Laboratory data

[experimental] Ru2Si3 (high-temperature, thermal gap): band gap = 0.4 eV
[experimental] SnO2 (approximate): band gap = 3.5 eV